Values from experiment

By experiment, one obtains for Fe (Im-3m, bcc) a shear modulus of 82.28 GPa.

By experiment, one obtains for Pb (maximum over crystal directions) a shear modulus of 14.5 GPa.

Measurements on HfN (isotropic average) yield a shear modulus of 141 GPa.

By experiment, one obtains for Sn (commercial purity) a shear modulus of 17 GPa.

Measurements on Mo (polycrystal, 293 K) yield a shear modulus of 125 GPa.

By experiment, one obtains for Pd (polycrystal) a shear modulus of 43 GPa.

Measurements on HfC (cubic) yield a shear modulus of 179 GPa.

By experiment, one obtains for Al (polycrystal, A-95 commercial-purity aluminium) a shear modulus of 25.64 GPa.

By experiment, one obtains for H2O (ice, hexagonal, Voigt-Reuss-Hill average, 270 K) a shear modulus of 3.4 GPa.

By experiment, one obtains for SiO2 (amorphous, vitreous silica, under 100 ppm water, 298 K) a shear modulus of 31.3 GPa.

Measurements on Fe (Im-3m, α, Hill average from single-crystal moduli, 298 K) yield a shear modulus of 81.5 GPa.

Measurements on Pt (293 K) yield a shear modulus of 64.6 GPa.

By experiment, one obtains for Ta (quasi-isotropic, 298 K) a shear modulus of 68.61 GPa.

By experiment, one obtains for ZrC0.95 (Fm-3m, rock-salt, average from single-crystal elastic constants of ZrC0.94, 300 K) a shear modulus of 173 GPa.

By experiment, one obtains for Ti2AlC0.5N0.5 a shear modulus of 123 GPa.

Measurements on CaCO3 (R-3c, calcite, isotropic aggregate value) yield a shear modulus of 29 GPa.

Measurements on Hf (polycrystal average from elastic constants) yield a shear modulus of 55.8 GPa.

Measurements on FeAl2O4 (Fd-3m, spinel, Hill average from single-crystal constants, 298 K) yield a shear modulus of 83.95 GPa.

Measurements on Pt (wire, 78 K) yield a shear modulus of 61 GPa.

By experiment, one obtains for Nb (polycrystal, compact niobium, 1270 K) a shear modulus of 39.2 GPa.

By experiment, one obtains for Pu (α) a shear modulus of 42.17 GPa.

By experiment, one obtains for CdS a shear modulus of 15 GPa.

Measurements on TiO2 (polycrystal, density 4250 kg/m3, read from graph, 298 K) yield a shear modulus of 111.5 GPa.

By experiment, one obtains for Nb2AlC (polycrystal) a shear modulus of 117 GPa.

By experiment, one obtains for Ir a shear modulus of 220.6 GPa.

Measurements on Ru yield a shear modulus of 186.1 GPa.

Measurements on Cu yield a shear modulus of 46.4 GPa.

By experiment, one obtains for Ni (commercially pure nickel (Ni 200), 373 K) a shear modulus of 77.9 GPa.

Measurements on Eu (Im-3m, bcc, 300 K) yield a shear modulus of 7.8 GPa.

By experiment, one obtains for Zr (P63/mmc, hcp, textured rod samples, along c, 1133 K) a shear modulus of 20.1 GPa.

By experiment, one obtains for Ta (isotropic aggregate, 293 K) a shear modulus of 68.9 GPa.

Measurements on ZnS (polycrystal, 298 K) yield a shear modulus of 31 GPa.